{"formula": "CaO (200 K)", "source": "measured", "elastic constant C44 [GPa]": 76}
{"formula": "NaCl (Fm-3m, halite, 1050 K)", "source": "measured", "elastic constant C44 [GPa]": 9.7}
{"formula": "Ga (α-Ga)", "source": "measured", "elastic constant C44 [GPa]": 35}
{"formula": "NbO2 (low-temperature phase (distorted rutile), at low temperature)", "source": "measured", "elastic constant C44 [GPa]": 94}
{"formula": "CaCO3 (calcite, 298 K)", "source": "measured", "elastic constant C44 [GPa]": 34}
{"formula": "Al2O3 (800 K)", "source": "measured", "elastic constant C44 [GPa]": 134}
{"formula": "NaCl (average of 17 experimental data sets)", "source": "measured", "elastic constant C44 [GPa]": 12}
{"formula": "Na (Im-3m, bcc, adiabatic, 300 K)", "source": "measured", "elastic constant C44 [GPa]": 4.2}
{"formula": "NaF (Fm-3m, villiaumite, 298 K)", "source": "measured", "elastic constant C44 [GPa]": 28}
{"formula": "U", "source": "measured", "elastic constant C44 [GPa]": 124}
{"formula": "LiNbO3", "source": "measured", "elastic constant C44 [GPa]": 60}
{"formula": "Ni", "source": "measured", "elastic constant C44 [GPa]": 120}
{"formula": "Tl (75 K)", "source": "measured", "elastic constant C44 [GPa]": 8.4}
{"formula": "BeO (P63mc, wurtzite, adiabatic, 298 K)", "source": "measured", "elastic constant C44 [GPa]": 148}
{"formula": "Gd3Ga5O12 (Ia-3d, garnet, sample labelled [100], 293 K)", "source": "measured", "elastic constant C44 [GPa]": 90}
{"formula": "Ta (Im-3m, bcc)", "source": "measured", "elastic constant C44 [GPa]": 82}